Laboratory data

Experiment gives Sm (polycrystal, 273.2 K) a resistivity of 91.4 μΩ cm.
Experiments find that NpAl2 (Fd-3m, MgCu2 type, approximate, 300 K) has a resistivity of 200 μΩ cm.